La0.85Sr0.15MnO3 (perovskite, approximate value, maximum of the Sr-doping series) by measurement -> saturation moment per atom 0.84 μB
Lu2Co17 (P63/mmc, Th2Ni17 type, 4.2 K) by measurement -> saturation moment per atom 1.4 μB
Gd3Fe4.65Zn0.35O11.65F0.35 (Ia-3d, garnet) by measurement -> saturation moment per atom 0.86 μB
Nd3Co8Ni5B2 by measurement -> saturation moment per atom 0.87 μB
Ni2Mn1.44In0.56 (at 5 T, martensitic state, 5 K) by measurement -> saturation moment per atom 0.36 μB
Gd (0 K) by measurement -> saturation moment per atom 7.5 μB
FeCr2O4 (spinel) by measurement -> saturation moment per atom 0.12 μB
Li0.5Fe1.5GaO4 (quenched from 1200 °C, 78 K) by measurement -> saturation moment per atom 0.4 μB